Measured properties

formula, source, unit cell
Cu7.9SiS5.9Cl0.1 (orthorhombic), lab-measured, "a = 6.99 Å, b = 6.9 Å, c = 9.77 Å"
Ba6C60 (bcc), lab-measured, a = 11.17 Å
"IrF6 (powder, orthorhombic)", lab-measured, "a = 9.58 Å, b = 8.73 Å, c = 5.04 Å"
"CuInSe2 (I-42d, film, chalcopyrite, flash evaporated, Cu:In:Se 24.11:24.95:50.94)", lab-measured, a = 5.79 Å
"Rb2ZnCl4 (phase IV, ferroelectric monoclinic, below 75 K)", lab-measured, "a = 27.44 Å, b = 7.2 Å, c = 12.54 Å"
AlLi3N2 (distorted antifluorite superstructure (cI96)), lab-measured, a = 9.48 Å
"CuTi3 (P4/mmm, CuTi3 type)", lab-measured, "a = 4.16 Å, c = 3.59 Å"
Pb5Sb6S14 (triclinic), lab-measured, "a = 28.37 Å, b = 4.02 Å, c = 22.04 Å"
"Nd(Co0.45Fe0.55)9Si2 (I41/amd, polycrystal, BaCd11-derived tetragonal, along c)", lab-measured, c = 6.42 Å
"VO2 (P42/mnm, rutile, high-temperature tetragonal phase)", lab-measured, "a = 4.53 Å, c = 2.87 Å"
Al5C3N (hexagonal), lab-measured, "a = 3.29 Å, c = 21.63 Å"
Pr2(SO4)3(H2O)8 (monoclinic), lab-measured, "a = 13.69 Å, b = 6.83 Å, c = 18.45 Å"
"CsHgNdSe3 (orthorhombic, 153 K)", lab-measured, "a = 4.32 Å, b = 15.78 Å, c = 11.2 Å"
"Ba2BiDyO6 (Fm-3m, ordered perovskite)", lab-measured, a = 8.58 Å
YNi3 (hexagonal), lab-measured, "a = 4.98 Å, c = 24.44 Å"
"Pb0.71Sn0.29Te (Fm-3m, NaCl structure)", lab-measured, a = 6.42 Å
"KFeSi3O8 (sanidine, monoclinic)", lab-measured, "a = 8.69 Å, b = 13.12 Å, c = 7.32 Å"
PbU4O13(H2O)4 (fourmarierite), lab-measured, "a = 13.99 Å, b = 16.4 Å, c = 14.29 Å"
Ag2BaSnS4 (orthorhombic), lab-measured, a = 6.88 Å
"AgZn2InS4 (P63mc, wurtzite type)", lab-measured, "a = 3.94 Å, c = 6.46 Å"
NaSrPO4, lab-measured, "a = 9.27 Å, c = 7.95 Å"
Pt2(NH3)4Br6, lab-measured, "a = 16.39 Å, b = 15.45 Å, c = 11.08 Å"
"LaRh4Sb11Sn (Im-3, filled skutterudite)", lab-measured, a = 9.23 Å
"Na2CO3 (δ, lock-in phase supercell, P21/n setting, 110 K)", lab-measured, "a = 19.91 Å, b = 5.24 Å, c = 17.99 Å"
"Zn0.94V0.06O (powder, wurtzite)", lab-measured, c = 5.2 Å
"RuS2 (Pa-3, pyrite)", lab-measured, a = 5.61 Å
"SrAl3(PO4)2(OH)5(H2O) (R-3m, goyazite)", lab-measured, "a = 6.98 Å, c = 16.54 Å"
"NaMg3Al6(BO3)3Si6O18(OH)4 (R3m, dravite)", lab-measured, "a = 15.91 Å, c = 7.21 Å"
SmCrO3 (GdFeO3 type), lab-measured, "a = 5.37 Å, b = 5.5 Å, c = 7.65 Å"
"TlBiTe2 (R-3m, F5_1)", lab-measured, "a = 4.51 Å, c = 23.13 Å"
ZrH1.92 (ε (fct)), lab-measured, "a = 4.97 Å, c = 4.45 Å"
Bi2Sr2Ca2Cu3O10 (orthorhombic 2223), lab-measured, c = 37 Å